Measured properties

Cs (Im-3m, bcc, 298 K) by measurement -> heat capacity 32.18 J/(mol K)
Hf (hexagonal) by measurement -> heat capacity 26.1 J/(mol K)